{"formula": "BeO", "source": "measured", "microindentation hardness [GPa]": 15.2}
{"formula": "ZrB2", "source": "measured", "microindentation hardness [GPa]": 22.54}
{"formula": "AlN (ceramic)", "source": "measured", "microindentation hardness [GPa]": 13.2}
{"formula": "Fe35Ni25Co15Cr20Al5 (polycrystal, fcc, as-cast)", "source": "measured", "microindentation hardness [GPa]": 2}
{"formula": "TaB2 (298 K)", "source": "measured", "microindentation hardness [GPa]": 24.5}
{"formula": "TiN (cubic)", "source": "measured", "microindentation hardness [GPa]": 21}
{"formula": "Ta2O5 (load 0.98 N)", "source": "measured", "microindentation hardness [GPa]": 10.4}
{"formula": "Cu2GeSe3 (298 K)", "source": "measured", "microindentation hardness [GPa]": 3.9}
{"formula": "CdTe (ceramic, nanopowder compacted at 200 C)", "source": "measured", "microindentation hardness [GPa]": 1.4}
{"formula": "CdGeP2 (I-42d, chalcopyrite)", "source": "measured", "microindentation hardness [GPa]": 5.65}
{"formula": "Al2O3 (α (corundum))", "source": "measured", "microindentation hardness [GPa]": 20.6}
{"formula": "Cr (film, deposited from 30 eV ions on Cu, 1 um grains)", "source": "measured", "microindentation hardness [GPa]": 8}